## Ta (Im-3m, bcc)
Measured results
vacancy formation energy: 2.7 eV

## In
Measured results
vacancy formation energy: 0.45 eV

## W (bcc)
Measured results
vacancy formation energy: 3.6 eV

## Cd
Measured results
vacancy formation energy: 0.39 eV

## Sn (I41/amd, white tin (tetragonal), from excess over extrapolated low-temperature thermal expansion, for Sn)
Measured results
vacancy formation energy: 0.52 eV

## Au (from vacancy concentration near melting, formation entropy taken as 1.5k, for Au)
Measured results
vacancy formation energy: 1 eV

## Al (for Al)
Measured results
vacancy formation energy: 0.7 eV

## Cu3Au (disordered alloy)
Measured results
vacancy formation energy: 1.05 eV